Reported measurements

LiCuVO4 (saturation polarisation, paraelectric background subtracted, spin-driven, 2 K) by measurement -> spontaneous polarisation 0.002 μC/cm²
K0.95Li0.05Ta0.38Nb0.62O3 (298 K) by measurement -> spontaneous polarisation 12 μC/cm²
Li(N2H5)SO4 (296 K) by measurement -> spontaneous polarisation 0.3 μC/cm²
K0.95Li0.05Ta0.22Nb0.78O3 (poled crystal, along [001], 298 K) by measurement -> spontaneous polarisation 8 μC/cm²
LiTaO3 (R3c) by measurement -> spontaneous polarisation 50 μC/cm²
LiTaO3 (near-stoichiometric layer made by vapour transport equilibration, approximate, along c, 473 K) by measurement -> spontaneous polarisation 60 μC/cm²
Ba0.40Sr0.60Nb2O6 (300 K) by measurement -> spontaneous polarisation 27.4 μC/cm²
SrTeO3 (585 K) by measurement -> spontaneous polarisation 3.7 μC/cm²
Pb(Zn0.33Nb0.67)O3 (398 K) by measurement -> spontaneous polarisation 24 μC/cm²
Cd2Nb2O7 (approximate, 88 K) by measurement -> spontaneous polarisation 6 μC/cm²
LiNbO3 (R3c, lithium niobate type, approximate) by measurement -> spontaneous polarisation 70 μC/cm²
CoCr2O4 by measurement -> spontaneous polarisation 0.0002 μC/cm²
CuO by measurement -> spontaneous polarisation 0.016 μC/cm²
Pb(Mg0.33Nb0.67)O3 (103 K) by measurement -> spontaneous polarisation 24 μC/cm²
PbMn0.02Nb0.04Zr0.423Ti0.517O3 (film, tetragonal perovskite, described as remanent, c-axis single-crystal film on MgO, along c) by measurement -> spontaneous polarisation 60 μC/cm²
BiFeO3 (film, film on SrTiO3 (110), along [110], 298 K) by measurement -> spontaneous polarisation 80 μC/cm²